CdLa₂O₂Se₂ has a gap of 3.3 eV.

$E_g$(Pb₂Se₂O₇) = 3.49 eV.